By experiment, one obtains for Al2O3 (R-3c, corundum, adiabatic) an elastic constant C66 of 168 GPa. By experiment, one obtains for MgF2 an elastic constant C66 of 96 GPa. By experiment, one obtains for Si3N4 (298 K) an elastic constant C66 of 119 GPa. Measurements on GaN (P63mc, wurtzite, GaN substrate) yield an elastic constant C66 of 118 GPa. By experiment, one obtains for Ti44Al56 an elastic constant C66 of 77 GPa. By experiment, one obtains for Na2Al2Si3O10(H2O)2 (natrolite) an elastic constant C66 of 42 GPa. By experiment, one obtains for CaWO4 (I41/a, scheelite, 298 K) an elastic constant C66 of 41 GPa. By experiment, one obtains for HgS (300 K) an elastic constant C66 of 13 GPa.